Reported measurements

As measured, GaAs (from fit to tunneling oscillation positions, with Al0.36Ga0.64As, Al0.36Ga0.64As's edge is higher, 4.2 K) is found to have a size of the conduction band offset of 272 meV. As measured, In0.53Ga0.47As (with InP) is found to have a size of the conduction band offset of 250 meV.